| compound | density [g/cm³], measured |
|---|---|
| NH4CuSO3 (R-3m, hexagonal) | 2.7 |
| PuSi2 | 9.1 |
| CdSO4(H2O)7 | 2.5 |
| PdS (tetragonal, 298 K) | 6.7 |
| MgAl2O4 | 3.5 |
| FeS2 (marcasite) | 4.9 |
| Sm4O4Se3 (directly measured density) | 7.1 |
| Ca(UO2)2(PO4)2(H2O)10 (I4/mmm, autunite) | 3.1 |